Measured properties

Researchers measured CeF3(H2O) and found that its formation enthalpy is -1977 kJ/mol.
Researchers measured CaCl2(NH3)8 and found that its formation enthalpy is -1544 kJ/mol.
When MnO2 (P42/mnm, rutile, 298 K) is measured, the formation enthalpy is -519.7 kJ/mol.
Researchers measured Cr7C3 (298 K) and found that its formation enthalpy is -161 kJ/mol.
When Sb2Te3 (rhombohedral, 298 K) is measured, the formation enthalpy is -56.5 kJ/mol.
Researchers measured ZnS (298 K) and found that its formation enthalpy is -206 kJ/mol.
When CdS (298 K) is measured, the formation enthalpy is -144.3 kJ/mol.
When NaAlSi3O8 (298 K) is measured, the formation enthalpy is -3935.1 kJ/mol.